Laboratory data

formula, source, static permittivity
MgAl2O4 (spinel), experimental, 8.6
"BaTiO3 (tetragonal, single-domain, constant stress (free), along c, 298 K)", experimental, 160